Measured properties

composition & method & formation enthalpy [kJ/mol] \\
\hline
HgO (yellow form, 298.15 K) & experiment & -90 \\